Measurements on Cu (polycrystal, wire, tensile modulus) yield a Young's modulus of 124 GPa.
By experiment, one obtains for Ti (α, hcp) a Young's modulus of 108 GPa.
Measurements on ZnO (polycrystal, density 5500 kg/m3, read from graph, 298 K) yield a Young's modulus of 114 GPa.
Measurements on SiO2 (α-quartz) yield a Young's modulus of 95 GPa.
By experiment, one obtains for WC (ceramic, typical value) a Young's modulus of 689 GPa.
Measurements on SiC (ceramic, density 3.10 g/cm3) yield a Young's modulus of 407 GPa.
By experiment, one obtains for Y1.82Th0.09O2.91 (ceramic, single-phase Y2O3 + 9 mol% ThO2, under 1% porosity, 973 K) a Young's modulus of 160 GPa.
Measurements on Be2C (cubic) yield a Young's modulus of 314 GPa.
By experiment, one obtains for NaCl (polycrystal, cubic, 293 K) a Young's modulus of 38 GPa.
By experiment, one obtains for Fe (polycrystal, 298 K) a Young's modulus of 211 GPa.
By experiment, one obtains for Si3N4 (amorphous, film, LPCVD at 850 °C, annealed at 1150 °C) a Young's modulus of 320 GPa.
Measurements on SiC (ceramic, Be impurity) yield a Young's modulus of 400 GPa.
By experiment, one obtains for Zr0.9Y0.2O2.1 (ceramic, 10 mol% yttria-stabilised zirconia, 298 K) a Young's modulus of 219 GPa.
By experiment, one obtains for W (fiber) a Young's modulus of 407 GPa.
By experiment, one obtains for Si3N4 (amorphous, film, LPCVD deposited) a Young's modulus of 290 GPa.
By experiment, one obtains for AlN (ceramic, insulating substrate material) a Young's modulus of 270 GPa.
Measurements on Al2O3 (ceramic, alumina) yield a Young's modulus of 360 GPa.
By experiment, one obtains for Au (fcc) a Young's modulus of 83 GPa.
Measurements on GaP (computed from single-crystal stiffnesses, along [011]) yield a Young's modulus of 145 GPa.
By experiment, one obtains for LiF a Young's modulus of 91 GPa.
Measurements on AlSb (F-43m, zincblende, along [001]) yield a Young's modulus of 59 GPa.
Measurements on BeO (ceramic, 99.5% beryllia, specific gravity 2.90) yield a Young's modulus of 352 GPa.
By experiment, one obtains for Y2O3 (ceramic, cubic) a Young's modulus of 179 GPa.
Measurements on Si (along [111]) yield a Young's modulus of 190 GPa.
Measurements on Si3N4 (commercial whisker, along its axis) yield a Young's modulus of 276 GPa.
By experiment, one obtains for B4C a Young's modulus of 457 GPa.
Measurements on Be (hcp) yield a Young's modulus of 276 GPa.
Measurements on Fe (α, maximum over directions, along [111]) yield a Young's modulus of 284 GPa.
Measurements on Cr0.71Zr0.29N (film, 298 K) yield a Young's modulus of 293 GPa.
By experiment, one obtains for W (maximum and minimum over crystal directions equal, 298 K) a Young's modulus of 385 GPa.
By experiment, one obtains for Ca50Mg20Cu30 (amorphous) a Young's modulus of 33 GPa.
Measurements on SiB6 yield a Young's modulus of 330 GPa.